formula, source, unit cell
"Mg1.1333Fe1.8V0.0667O4 (Fd-3m, ceramic, spinel, slowly cooled at 10 C/h)", experimental, a = 8.37 Å
"AgBr (Fm-3m, NaCl type)", experimental, a = 5.78 Å
Rb2ZrF6 (K2GeF6 type), experimental, "a = 6.16 Å, c = 4.82 Å"
"GeTe (Fm-3m, β, cubic)", experimental, a = 6.01 Å
La0.75Al0.25FeO3 (powder), experimental, "a = 5.54 Å, b = 7.84 Å, c = 5.54 Å"
"Na72Ga72Si120O384 (Fd-3m, powder, faujasite)", experimental, a = 25.15 Å
"Pd2MnSn (Fm-3m, L21, 298 K)", experimental, a = 6.38 Å
"Ca3Co4O9 (misfit-layered monoclinic, Ca2CoO3 rocksalt subsystem of incommensurate structure)", experimental, b = 4.56 Å
"CrSi2 (P6222, hexagonal CrSi2 type)", experimental, a = 4.42 Å
"Ti (Im-3m, β (A2), 1200 K)", experimental, a = 3.32 Å
Al3Nb (tetragonal), experimental, "a = 3.85 Å, c = 8.62 Å"
"MnTe (P63/mmc, α, NiAs type, 293 K)", experimental, a = 4.14 Å